| formula | activation energy of diffusion [kcal/mol], experimental |
|---|---|
| Al2O3 (polycrystal, above 1450 C, for O) | 110 |
| Au (Fm-3m, fcc, for Au, 1123 to 1323 K) | 42.26 |
| Li (for Li, 343 to 443 K) | 13.49 |
| Ag0.989Tl0.011 (polycrystal, for Ag, 913 to 1073 K) | 43.5 |
| Cu (for Co) | 55 |
| Mo0.5W0.5 (polycrystal, for Mo, 1973 to 2773 K) | 88 |
| Pd (chemical diffusion, for H, 473 to 973 K) | 5.62 |
| Cu0.736Zn0.264 (for Cu, 1073 to 1173 K) | 44.5 |
| Th (chemical diffusion, about 7.2 at% C, approximate value, for C, 1273 to 1473 K) | 38 |
| Cu (polycrystal, for Eu, 1023 to 1243 K) | 26.85 |
| Ti (β, interdiffusion, 2.0 at.% Al, for Al, 1256 to 1523 K) | 21.9 |
| Ti0.95Fe0.05 (for Nb, 1273 to 1523 K) | 34.9 |
| SiO2 (amorphous, approximate value for fused silica glasses, for Na, 1073 to 1373 K) | 20 |
| U (Im-3m, polycrystal, γ, for Au, 1058 to 1280 K) | 30.4 |
| Fe0.96Si0.04 (α, chemical interdiffusion, for Si, 1073 to 1673 K) | 59.5 |
| Ni0.7918Mn0.1824Sn0.0258 (for Mn) | 65.8 |
| Fe (γ (fcc), for C) | 32.4 |
| Al (for Ge, 674 to 926 K) | 28.98 |
| Cr0.81Fe0.19 (for Fe, 1273 to 1423 K) | 68 |
| Tl (P63/mmc, hcp, for Tl, along a, 423 to 499 K) | 22.6 |
| Ti (Im-3m, β, H2 at 760 mm Hg, for H, 1073 to 1273 K) | 6.64 |
| KCl (sulfate ion as diffusant, for SO4, 843 to 1013 K) | 28.4 |
| V (for V, 1153 to 1633 K) | 73.65 |
| Mo (annealed in vacuum, for Co, 2123 to 2603 K) | 106.7 |